Measured properties

Experiment gives Nb5Ge3 (I4/mcm, W5Si3 type) a unit cell of a = 10.146 Å, c = 5.136 Å.

Experiment gives RbI (Fm-3m, rock-salt) a unit cell of a = 7.341 Å.

Experiment gives GeSe0.775Te0.225 (cubic, 876 K) a unit cell of a = 5.796 Å.

Experiment gives (Na0.5Dy0.5)TeO4 (scheelite type) a unit cell of a = 5.251 Å, c = 11.595 Å.

Experiments find that KH2PO4 (tetragonal paraelectric, just above Curie temperature, 122 K) has a unit cell of a = 7.426 Å, c = 6.93 Å.

Experiment gives CaHf4O9 (Φ1, monoclinic) a unit cell of a = 17.698 Å, b = 14.5 Å, c = 12.021 Å.

Experiment gives Rb3C60 (300 K) a unit cell of a = 14.42 Å.

Experiments find that La2O2S (hexagonal) has a unit cell of a = 4.045 Å.